Reported measurements

By experiment, one obtains for PbSO4 (C, I) a heat of fusion of 9.6 kcal/mol.
By experiment, one obtains for SrI2 a heat of fusion of 4.7 kcal/mol.
By experiment, one obtains for P2S5 a heat of fusion of 4.91 kcal/mol.
By experiment, one obtains for ZnF2 a heat of fusion of 10 kcal/mol.
Measurements on Na2CrO4(H2O)10 yield a heat of fusion of 13 kcal/mol.
Measurements on Nd yield a heat of fusion of 1.71 kcal/mol.
Measurements on CrCl2 yield a heat of fusion of 7.72 kcal/mol.
Measurements on H2SO4(H2O) yield a heat of fusion of 4.45 kcal/mol.
Measurements on Ag yield a heat of fusion of 2.66 kcal/mol.
Measurements on Na2CrO4 yield a heat of fusion of 5.79 kcal/mol.
Measurements on Sn (white) yield a heat of fusion of 1.7 kcal/mol.
Measurements on (NPF2)4 yield a heat of fusion of 4.9 kcal/mol.